Values from experiment

formula & method & unit cell \\
\hline
Rb2NaPdF6 (I4/mmm, tetragonal, F-centred cell, F4/mmm, 298 K) & experiment & a = 8.47 Å, c = 8.76 Å \\
Mg7Nd (β', orthorhombic, metastable precipitate in Mg alloy) & experiment & b = 11.4 Å, c = 5.2 Å \\